Values from experiment

[experimental] B2LuOs3 (hP6 CaCu5 type): superconducting temperature = 4.62 K
[experimental] MoN0.45 (film, cubic, onset, on fused silica, grown at 60 mTorr): superconducting temperature = 5.8 K
[experimental] La1.76Sr0.24CuO4 (overdoped): superconducting temperature = 20 K
[experimental] LaRu4P12 (Im-3, filled skutterudite): superconducting temperature = 7.2 K
[experimental] Pb (99.99% pure wire, residual resistivity ratio 1050): superconducting temperature = 7.1 K
[experimental] LiFeP (P4/nmm, anti-PbFCl structure, approximate): superconducting temperature = 6 K
[experimental] ScRu2: superconducting temperature = 2.24 K
[experimental] Ag0.155Zn0.845: superconducting temperature = 0.09 K
[experimental] Ce3PtIn11 (at ambient pressure, within antiferromagnetic state): superconducting temperature = 0.32 K
[experimental] YBa2Cu2.4Ni0.6O6.94 (orthorhombic 1-2-3, zero resistance): superconducting temperature = 60 K
[experimental] Re0.83Ti0.17 (I-43m, A12 (α-Mn type)): superconducting temperature = 6.6 K
[experimental] Sr0.86Pr0.14CuO2 (approximate, electron-doped): superconducting temperature = 46 K
[experimental] AsPd5 (complex): superconducting temperature = 0.46 K
[experimental] Be (amorphous, film, vapor-quenched at low temperature, amorphous-like): superconducting temperature = 8 K
[experimental] LaMo6S8 (upper end (onset) of transition range, zero pressure): superconducting temperature = 7.12 K
[experimental] Ga (film, β, approximate): superconducting temperature = 6.4 K